Reported measurements

As measured, Mn(NH3)6(ClO4)2 (Fm-3m, K2PtCl6 type) is found to have a unit cell of a = 11.58 Å. As measured, NaFePO4F (orthorhombic) is found to have a unit cell of a = 5.102 Å.